Task: give the experimental result for Mn (293 K).
Answer: resistivity 160 μΩ cm

Q: What resistivity has been measured for Au (conductivity, high purity, approximate, 300 K)?
A: 2.35 μΩ cm.

Q: What resistivity has been measured for Au (film, 2700 A film on quartz, annealed 5.4 h at 703 K, 300 K)?
A: 3 μΩ cm.

Task: give the experimental result for As (residual resistivity subtracted, 100 K).
Answer: resistivity 6.4 μΩ cm

Q: What resistivity has been measured for HfSi2?
A: 45 μΩ cm.

Q: What resistivity has been measured for Ni (fcc, 293 K)?
A: 6.844 μΩ cm.

Task: give the experimental result for La1.91Ba0.09CuO4 (in the basal plane, 250 K).
Answer: resistivity 5400 μΩ cm

Q: What resistivity has been measured for Fe3O4 (298 K)?
A: 3960 μΩ cm.

Task: give the experimental result for PrB4 (ceramic, sintered, corrected for 22-30% porosity, 298 K).
Answer: resistivity 40.4 μΩ cm

Task: give the experimental result for Mo.
Answer: resistivity 5.35 μΩ cm

Q: What resistivity has been measured for YBa2Cu3O7 (film, c-axis epitaxial film on MgO, in the basal plane, 100 K)?
A: 76 μΩ cm.

Q: What resistivity has been measured for Na (bcc, 273 K)?
A: 4.33 μΩ cm.